Experiment gives NaTl a melting point of 578 K. Experiments find that As2Se3 has a melting point of 648 K. Experiments find that CdGeAs2 has a melting point of 973 K. Experiment gives Mo a melting point of 2896 K. Experiment gives Ag2SO4 (I) a melting point of 933 K. Experiment gives Lu (hexagonal) a melting point of 1929 K. Experiment gives Pd (99.5% pure) a melting point of 1828 K. Experiment gives I2 (orthorhombic) a melting point of 387 K. Experiment gives ThO2 (Fm-3m, thorianite) a melting point of 3623 K. Experiment gives Am (γ) a melting point of 1443 K. Experiments find that Nd2(WO4)3 (C2/c, monoclinic) has a melting point of 1408 K. Experiment gives Hf (β) a melting point of 2520 K. Experiments find that Zn has a melting point of 695 K. Experiments find that (PCl4)(PF6) (approximate) has a melting point of 403 K. Experiment gives Gd (β) a melting point of 1585 K. Experiments find that P4O10 (O (orthorhombic), metastable form) has a melting point of 835 K. Experiment gives Mg (approximate) a melting point of 924 K. Experiment gives Al2O3 (hexagonal) a melting point of 2327 K. Experiment gives CaSiO3 (α) a melting point of 1813 K. Experiment gives NaI a melting point of 934 K. Experiment gives CdSe a melting point of 1537 K. Experiment gives LaF3 a melting point of 1760 K. Experiments find that Ca3Bi2 has a melting point of 1203 K. Experiment gives Gd2O3 a melting point of 2629 K.